Values from experiment

In the laboratory, CaMg2Al4SiO10(OH)2 (clintonite-1M, 298 K) shows a unit cell of a = 5.2 Å, b = 9.01 Å, c = 9.81 Å. In the laboratory, NaMgPO4 (olivine, Eu2+-doped) shows a unit cell of b = 6.17 Å, c = 4.93 Å. In the laboratory, GdSi1.4 (GdSi2 type) shows a unit cell of a = 4.09 Å, b = 4.01 Å, c = 13.44 Å. According to lab measurements, NdFe11TiN (I4/mmm, ThMn12 type) has a unit cell of a = 8.62 Å, c = 4.86 Å. According to lab measurements, Nd6Bi2Sr2Ge6O26 (hexagonal apatite) has a unit cell of a = 9.83 Å, c = 7.2 Å. According to lab measurements, Hg(NH2)Cl (orthorhombic) has a unit cell of a = 5.17 Å, b = 6.69 Å, c = 4.36 Å. In the laboratory, TiCr2 (Fd-3m, C15, Ti positions partly replaced by Cr) shows a unit cell of a = 6.93 Å. In the laboratory, Dy2Ni2Al (Mo2NiB2 type) shows a unit cell of a = 5.34 Å, b = 8.34 Å, c = 4.17 Å. In the laboratory, Fe (powder, bcc α, in ball-milled Fe-Cr powder mixture) shows a unit cell of a = 2.87 Å. In the laboratory, Sn (grey) shows a unit cell of a = 6.47 Å. According to lab measurements, K2AgBi(NO2)6 (J2_1 or related) has a unit cell of a = 10.95 Å. In the laboratory, Mn3Ga (tetragonal) shows a unit cell of a = 3.91 Å, c = 7.1 Å. In the laboratory, TiCl4 (SnBr4 type, 241 K) shows a unit cell of a = 9.7 Å, b = 6.48 Å, c = 9.75 Å. According to lab measurements, Ru5Si3 (Rh5Ge3 type) has a unit cell of a = 5.25 Å, b = 9.81 Å, c = 4.02 Å. In the laboratory, TiO1.15 (powder, cubic, quenched from 1000 C, vacancy-containing, 298 K) shows a unit cell of a = 4.17 Å. In the laboratory, MnAs (NiAs type) shows a unit cell of a = 3.72 Å, c = 5.7 Å. In the laboratory, Pb6Sb2Bi6Se18 (orthorhombic) shows a unit cell of a = 14.43 Å, b = 21.42 Å, c = 3.9 Å. According to lab measurements, YbTiO3 (powder, orthorhombic, Pbnm, 298 K) has a unit cell of a = 5.29 Å, b = 5.64 Å, c = 7.58 Å. According to lab measurements, Mn2Al4Si5O18 (P6/mcc, Mn-indialite (beryl type), 298 K) has a unit cell of a = 9.93 Å, c = 9.29 Å. In the laboratory, B4C (R-3m, rhombohedral, hexagonal axis) shows a unit cell of c = 12.12 Å. In the laboratory, Fe3Nb3C (M6C carbide, precipitate in 18Cr-9Ni-2Nb steel, suggested formula) shows a unit cell of a = 11.28 Å. According to lab measurements, Tl2GeTe3 (orthorhombic) has a unit cell of a = 8.3 Å, b = 21.51 Å, c = 8.45 Å. In the laboratory, Pd (Fm-3m, fcc) shows a unit cell of a = 3.9 Å. In the laboratory, Cs2Pt(CN)4Cl0.3 (body-centered tetragonal) shows a unit cell of a = 13.18 Å, c = 5.72 Å.